Reported measurements

According to lab measurements, S (at 589 nm, orthorhombic, least principal value, 293 K) has a refractive index of 1.9579. According to lab measurements, CaMg(UO2)(CO3)3(H2O)12 (P21/m, at 589 nm, swartzite, middle principal value) has a refractive index of 1.51. In the laboratory, CsCl (Pm-3m, at 656 nm, CsCl type) shows a refractive index of 1.6377. According to lab measurements, P (at 589 nm, red, triclinic, greatest principal value) has a refractive index of 3.21. In the laboratory, ZrSiO4 (at 589 nm, zircon, high (crystalline) zircon, least principal value) shows a refractive index of 1.925. In the laboratory, InP (at 590.4 nm, 245 K) shows a refractive index of 3.5304. In the laboratory, TlI (at 750 nm, β) shows a refractive index of 2.78. In the laboratory, CaMoO4 (along c) shows a refractive index of 1.96. In the laboratory, GaAs (at 248 nm) shows a refractive index of 2.27. According to lab measurements, NH4H2PO4 (at 1000 nm, along c) has a refractive index of 1.48. In the laboratory, Co (at 1240 nm) shows a refractive index of 4.46. According to lab measurements, CaSi2Al2O8 (at 589 nm, greatest principal value) has a refractive index of 1.588. According to lab measurements, BaTiO3 (at 630 nm, 4mm, in the basal plane) has a refractive index of 2.44. According to lab measurements, NaCa2Si5Al5O20(H2O)6 (at 589 nm, middle principal value) has a refractive index of 1.532. According to lab measurements, AlPO4 (P3121, at 589 nm, berlinite, synthetic, in the basal plane) has a refractive index of 1.524. According to lab measurements, Rb2Mg(CrO4)2(H2O)6 (at 589 nm, greatest principal value) has a refractive index of 1.6435.